Ni13P3Sn8 (powder, T4, triclinic Ni13P3Sn8 type) was studied experimentally, and its unit cell equals c = 13.23 Å.
Ca3Cu2O4Br2 (I4/mmm, powder) was studied experimentally, and its unit cell equals a = 3.87 Å, c = 23.62 Å.
YBa2Cu3O7 (film, top layer, PLD on SrTiO3 at 802 C, cation disorder) was studied experimentally, and its unit cell equals c = 11.69 Å.
As measured, Cu0.704In0.296 (γ-brass type, 923 K) is found to have a unit cell of a = 9.25 Å.
MgO (Fm-3m, NaCl type (B1)) was studied experimentally, and its unit cell equals a = 4.21 Å.
PrNiB4 (I4/mmm, 298 K) was studied experimentally, and its unit cell equals a = 7.68 Å, c = 8.67 Å.
As measured, CaSO4(H2O)2 (gypsum, A2/n setting) is found to have a unit cell of a = 5.68 Å, c = 6.29 Å.
Ba2Co3F10 was studied experimentally, and its unit cell equals a = 18.54 Å, b = 6.02 Å, c = 7.75 Å.
As measured, TaSe2 (α, hexagonal) is found to have a unit cell of a = 3.43 Å, c = 12.73 Å.
Al13Ru4 (monoclinic) was studied experimentally, and its unit cell equals a = 15.86 Å, b = 8.19 Å, c = 12.74 Å.
As measured, Mg2Ho (P63/mmc, MgZn2 type) is found to have a unit cell of a = 6.01 Å.
As measured, TiCu3 (β, L6_0, phase stable below about 600 C) is found to have a unit cell of a = 5.17 Å, b = 4.34 Å, c = 4.53 Å.
As measured, Zr5Ge3 is found to have a unit cell of a = 7.99 Å.
F2 (α (monoclinic)) was studied experimentally, and its unit cell equals a = 5.5 Å, b = 3.28 Å, c = 7.28 Å.
As measured, LiTiSe2 (along c) is found to have a unit cell of c = 6.48 Å.
As measured, Cs9.72K12.88Si72.96Al23.04O192 (Im-3m, powder, KFI zeolite ZK-5, dehydrated) is found to have a unit cell of a = 18.67 Å.